By experiment, one obtains for Au0.75Cd0.10Zn0.15 (powder, α1, faulted L1_2-type) a unit cell of a = 4.047 Å, c = 4.103 Å.
Measurements on Ta6Ni16Ge7 (Fm-3m, Mg6Cu16Si7 type) yield a unit cell of a = 11.446 Å.
Measurements on Bi (R-3m, rhombohedral, 298 K) yield a unit cell of a = 4.546 Å, c = 11.862 Å.
By experiment, one obtains for Ba3Nb17O26 (P4/m) a unit cell of a = 12.1 Å, c = 4.148 Å.
By experiment, one obtains for GdZn (Pm-3m, CsCl type, 298 K) a unit cell of a = 3.609 Å.
By experiment, one obtains for Co2C (orthorhombic) a unit cell of a = 2.904 Å, c = 4.368 Å.
By experiment, one obtains for CdMn2O4 (spinel, face-centred spinel cell) a unit cell of a = 8.22 Å.
By experiment, one obtains for NaNbO3 (orthorhombic perovskite, cell with c quadrupled) a unit cell of a = 5.512 Å, b = 5.577 Å.
By experiment, one obtains for Na3Th(PO4)(P2O7) a unit cell of a = 8.734 Å, b = 8.931 Å, c = 6.468 Å.
By experiment, one obtains for FeTe2 a unit cell of a = 5.265 Å, b = 6.265 Å, c = 3.869 Å.
Measurements on Fe2N (orthorhombic) yield a unit cell of a = 5.525 Å, b = 4.827 Å, c = 4.422 Å.
Measurements on Cu2ZnSiSe4 (orthorhombic) yield a unit cell of a = 7.83 Å.
Measurements on Ce (Fm-3m, α, fcc, below -177 C) yield a unit cell of a = 4.85 Å.
Measurements on Co2VGa (Fm-3m, L2_1) yield a unit cell of a = 5.786 Å.
By experiment, one obtains for SrAu2Ge2 (I4/mmm, ThCr2Si2 type) a unit cell of a = 4.51 Å, c = 10.35 Å.
By experiment, one obtains for Na0.6NbSe2 (Na content approximate) a unit cell of a = 3.476 Å.
By experiment, one obtains for CaB6O10 a unit cell of a = 9.799 Å, b = 8.705 Å, c = 9.067 Å.
Measurements on SiO2 (melanophlogite, cubic clathrasil framework; natural mineral may contain guest molecules) yield a unit cell of a = 13.43 Å.
By experiment, one obtains for Be13Ce (Fm-3c, D2_3) a unit cell of a = 10.4 Å.
By experiment, one obtains for ZnPS3 (monoclinic) a unit cell of b = 10.23 Å.
By experiment, one obtains for PuFe2 (Fd-3m, Cu2Mg type) a unit cell of a = 7.191 Å.
By experiment, one obtains for BaGeO3 (high-temperature, NH4VO3 type) a unit cell of a = 4.58 Å, b = 12.76 Å, c = 5.68 Å.
By experiment, one obtains for S6N4(FeCl4)2 a unit cell of a = 12.09 Å, b = 11.745 Å, c = 13.918 Å.
By experiment, one obtains for Ca28Ga11 a unit cell of a = 5.324 Å, b = 61.445 Å, c = 7.488 Å.
Measurements on GeBi6Te10 (trigonal) yield a unit cell of a = 4.357 Å, c = 101.911 Å.
Measurements on CsI (Pm-3m, powder, CsCl type, 300 K) yield a unit cell of a = 4.567 Å.
By experiment, one obtains for Pr3Br(SiS4)2 a unit cell of a = 15.626 Å, b = 7.701 Å, c = 10.889 Å.
Measurements on Pb9Sb8S21 (semseyite) yield a unit cell of a = 13.64 Å, b = 11.96 Å, c = 24.46 Å.
Measurements on CePO4 (monazite) yield a unit cell of a = 6.777 Å, b = 6.993 Å, c = 6.445 Å.
Measurements on NdSrAlO4 (I4/mmm, K2NiF4 type) yield a unit cell of a = 3.726 Å, c = 12.49 Å.
By experiment, one obtains for GaSe (hexagonal) a unit cell of c = 15.95 Å.
By experiment, one obtains for (ZrO2)0.97(Y2O3)0.03 (P42/nmc, tetragonal, fluorite-type non-primitive cell, 873 K) a unit cell of a = 5.13 Å, c = 5.207 Å.